In the laboratory, KNO3 (polycrystal, pressed at 8,000 atm, 273 K) shows a thermal conductivity of 2.1 W/(m K).

In the laboratory, Si (80 K) shows a thermal conductivity of 1340 W/(m K).

In the laboratory, Sn (pure, 473 K) shows a thermal conductivity of 57 W/(m K).

In the laboratory, PbSe (Fm-3m, clausthalite, 300 K) shows a thermal conductivity of 1.7 W/(m K).

In the laboratory, TlBr (273 K) shows a thermal conductivity of 0.8 W/(m K).

In the laboratory, CsBr (cubic, 367 K) shows a thermal conductivity of 0.78 W/(m K).

According to lab measurements, Pu (β, 423 K) has a thermal conductivity of 7.9 W/(m K).

In the laboratory, SiO2 (amorphous, transparent silica glass, 300 K) shows a thermal conductivity of 1.4 W/(m K).

In the laboratory, Al2O3 (ceramic, sintered substrate ceramic with minor oxide additives) shows a thermal conductivity of 20 W/(m K).

In the laboratory, LiH (98% pure, in hydrogen, 623 K) shows a thermal conductivity of 4.7 W/(m K).

According to lab measurements, Al2O3 (ceramic, hot-pressed, 99.7% dense, 298 K) has a thermal conductivity of 29 W/(m K).

According to lab measurements, CdSe (P63mc, wurtzite) has a thermal conductivity of 6.2 W/(m K).

In the laboratory, Li (polycrystal, 373.2 K) shows a thermal conductivity of 82 W/(m K).

According to lab measurements, ZrO2 (ceramic, tetragonal, 373 K) has a thermal conductivity of 1.7 W/(m K).

In the laboratory, Ni (1273 K) shows a thermal conductivity of 78 W/(m K).

In the laboratory, Ag (99.999%, annealed, 100 K) shows a thermal conductivity of 410 W/(m K).